Experiment gives TiN (film, deposited at 380 C on steel) a unit cell of a = 4.265 Å.
Experiment gives SnO2 (P42/mnm, rutile type) a unit cell of a = 4.72 Å, c = 3.16 Å.
Experiments find that NpO2(IO3)2(H2O) (orthorhombic Pna2_1) has a unit cell of a = 7.314 Å, b = 11.631 Å, c = 9.449 Å.
Experiment gives YbMnO3 (P63cm, hexagonal) a unit cell of a = 6.07 Å, c = 11.395 Å.
Experiment gives La0.85Sr0.15Ga0.85Mg0.15O3 (orthorhombic) a unit cell of a = 5.53 Å, b = 5.507 Å, c = 7.803 Å.
Experiments find that NH4MnF3 (Pm-3m, cubic perovskite, 298 K) has a unit cell of a = 4.242 Å.
Experiment gives Zn2P4O12(H2O)8 (triclinic cell) a unit cell of a = 8.61 Å, b = 7.137 Å, c = 7.108 Å.
Experiment gives Ru (hcp) a unit cell of a = 2.706 Å, c = 4.282 Å.
Experiments find that B12P (rhombohedral) has a unit cell of a = 5.97 Å, c = 11.94 Å.
Experiment gives WO3 (orthorhombic, phase stable 623 to 1013 K) a unit cell of a = 7.384 Å, b = 7.512 Å, c = 3.846 Å.
Experiments find that HfNiSn (F-43m, powder, AgAsMg type) has a unit cell of a = 6.083 Å.
Experiments find that Sc (P63/mmc, hcp, 298 K) has a unit cell of a = 3.31 Å, c = 5.26 Å.
Experiment gives Mg0.85Cd0.15Fe2O4 (Fd-3m, ceramic, spinel, sintered at 910 C with 2.5 wt% Bi2O3, minor Bi24Fe2O39 second phase, 303 K) a unit cell of a = 8.496 Å.
Experiment gives Mo3Al (Pm-3n, A15) a unit cell of a = 4.95 Å.
Experiment gives CeIn3 (Pm-3m, Cu3Au type) a unit cell of a = 4.689 Å.
Experiments find that Hg3AsSe4Br (hexagonal) has a unit cell of c = 9.47 Å.
Experiments find that Na4Ca8Al20Si20O80(H2O)24 (thomsonite) has a unit cell of a = 13.03 Å, b = 13.13 Å, c = 13.23 Å.
Experiment gives BaSrFeMoO6 (cubic double perovskite) a unit cell of a = 7.97 Å.
Experiments find that H2O (P63/mmc, hexagonal ice, 273 K) has a unit cell of a = 4.51 Å, c = 7.35 Å.
Experiments find that MoVC (hexagonal) has a unit cell of a = 2.954 Å, c = 4.645 Å.
Experiments find that GdF3 (orthorhombic) has a unit cell of a = 6.57 Å, b = 6.984 Å, c = 4.393 Å.
Experiment gives Mn0.895Rh0.105 (Fm-3m, γ-Mn (fcc), quenched from 900-1200 °C) a unit cell of a = 3.784 Å.
Experiment gives BaHgSnS4 (β, orthorhombic) a unit cell of c = 6.618 Å.
Experiments find that TiFe2 (P63/mmc, MgZn2 type (C14)) has a unit cell of a = 4.77 Å, c = 7.79 Å.
Experiment gives PbCO3 (orthorhombic) a unit cell of a = 8.485 Å, b = 6.158 Å, c = 5.176 Å.
Experiment gives Al2Si2O5(OH)4 (nacrite) a unit cell of a = 5.14 Å.
Experiment gives Ta2N (hexagonal) a unit cell of a = 3 Å, c = 4.93 Å.
Experiment gives FeCe2S4 (monoclinic superstructure) a unit cell of a = 16.47 Å, b = 10.77 Å, c = 13.89 Å.
Experiment gives Pd2Ge (P-62m, Fe2P type) a unit cell of a = 6.673 Å, c = 3.386 Å.
Experiment gives LiAlSi2O6 (α-spodumene) a unit cell of a = 9.463 Å, b = 8.392 Å, c = 5.218 Å.
Experiments find that EuBr2 (P4/n, SrBr2 type) has a unit cell of a = 11.574 Å, c = 7.098 Å.
Experiment gives TmFe10Mo2 (I4/mmm, ThMn12 type) a unit cell of a = 8.513 Å, c = 4.781 Å.